Reported measurements

Researchers measured Sn (β, in the basal plane, 298 K) and found that its resistivity is 9.9 μΩ cm.

Researchers measured TaSi2 (film, approximate value) and found that its resistivity is 50 μΩ cm.